Laboratory data

| formula | melting point [°C], experimental |
|---|---|
| RbSr2I5 (2.5% Eu-doped) | 490 |
| NbN (film, fcc) | 2300 |